Experimental results

## PdCl2 (298 K)
Experimental results
formation enthalpy: -198.7 kJ/mol

## H2O (ice, 298 K)
Experimental results
formation enthalpy: -292.72 kJ/mol

## Ga2O3 (298 K)
Experimental results
formation enthalpy: -1083.3 kJ/mol

## Pd(CN)2 (298 K)
Experimental results
formation enthalpy: 218 kJ/mol

## Mg48Si34O85(OH)62 (antigorite, 298.15 K)
Experimental results
formation enthalpy: -71425 kJ/mol

## W2C (P-3m1, 298 K)
Experimental results
formation enthalpy: -26.4 kJ/mol

## Ag2FeSnS4 (298 K)
Experimental results
formation enthalpy: -345.3 kJ/mol

## Al(OH)3
Experimental results
formation enthalpy: -1282 kJ/mol

## Zr(SO4)2
Experimental results
formation enthalpy: -2410 kJ/mol

## Sm2O3 (B-type)
Experimental results
formation enthalpy: -1815 kJ/mol

## MnTiO3 (pyrophanite, 298.15 K)
Experimental results
formation enthalpy: -1360.1 kJ/mol

## NaUO3 (298.15 K)
Experimental results
formation enthalpy: -1494.9 kJ/mol

## Na2Np2O7 (298.15 K)
Experimental results
formation enthalpy: -2894 kJ/mol

## HfB2 (hexagonal, 298 K)
Experimental results
formation enthalpy: -336.6 kJ/mol

## CuCl (298.15 K)
Experimental results
formation enthalpy: -138.07 kJ/mol

## HgF2 (298 K)
Experimental results
formation enthalpy: -397.5 kJ/mol

## FeS (P-62c, troilite, 298.15 K)
Experimental results
formation enthalpy: -101.67 kJ/mol

## U3O8 (298 K)
Experimental results
formation enthalpy: -3600 kJ/mol

## KHS (298.15 K)
Experimental results
formation enthalpy: -264.3 kJ/mol

## (NH4)2PtCl4 (298 K)
Experimental results
formation enthalpy: -803.3 kJ/mol

## Hg2Cl2 (I4/mmm, calomel, 298.15 K)
Experimental results
formation enthalpy: -264.9 kJ/mol

## Hg2I2 (tetragonal, 298 K)
Experimental results
formation enthalpy: -121.34 kJ/mol

## CdCl2(NH3)6
Experimental results
formation enthalpy: -984.2 kJ/mol

## FeOOH (akaganeite (β))
Experimental results
formation enthalpy: -554.7 kJ/mol

## NdS (298 K)
Experimental results
formation enthalpy: -464.84 kJ/mol

## CsNO3 (II, 298 K)
Experimental results
formation enthalpy: -494.2 kJ/mol

## CuSe (298 K)
Experimental results
formation enthalpy: -39.5 kJ/mol

## Cs2UO4 (powder, from sulphate cycle, 298.15 K)
Experimental results
formation enthalpy: -1927.1 kJ/mol

## HfO2 (293 K)
Experimental results
formation enthalpy: -1140 kJ/mol

## TeO2 (298 K)
Experimental results
formation enthalpy: -323.42 kJ/mol

## CoSO4(H2O)7 (monoclinic)
Experimental results
formation enthalpy: -2980 kJ/mol

## H2SeO4 (298 K)
Experimental results
formation enthalpy: -538 kJ/mol